Values from experiment

| formula | thermal conductivity [W/(m K)], experimental |
|---|---|
| ZrO2 (ceramic, sintered, approximate, 298 K) | 2.5 |
| Zr0.5Hf0.5CoSb0.8Sn0.2 (polycrystal, half-Heusler, total, arc-melted alloy, 300 K) | 4.1 |
| AgTlTe (298 K) | 0.22 |
| SiC (ceramic, sintered SiC, 0% apparent porosity, 293 K) | 180 |
| Be (298 K) | 201.3 |
| Al2O3 (ceramic, 773 K) | 11 |
| Nb | 48.1 |
| Al (rolled, 293 K) | 209.4 |
| Fe (approximate value, 298 K) | 84 |
| Cd (at 0 or 20 C, along c, 293 K) | 84 |
| Y (hexagonal) | 14.6 |
| Ga2Te3 (polycrystal, defect zinc-blende, approximate, sintered pellet with in-plane vacancies, nearly temperature independent) | 0.5 |